Measurements on MgSiO3 (enstatite, 298 K) yield an elastic constant C33 of 214 GPa.

Measurements on MnF2 (100 K) yield an elastic constant C33 of 172 GPa.

Measurements on Hf yield an elastic constant C33 of 197 GPa.

Measurements on Er (P63/mmc, hcp, adiabatic, 298 K) yield an elastic constant C33 of 85.5 GPa.

Measurements on H2O (hexagonal ice, 268 K) yield an elastic constant C33 of 15 GPa.

Measurements on Ti (hexagonal, 298 K) yield an elastic constant C33 of 181 GPa.

By experiment, one obtains for In (tetragonal) an elastic constant C33 of 45.1 GPa.

Measurements on Be (hexagonal, adiabatic, 298 K) yield an elastic constant C33 of 336 GPa.

By experiment, one obtains for Mg (hexagonal, adiabatic, 298 K) an elastic constant C33 of 61.7 GPa.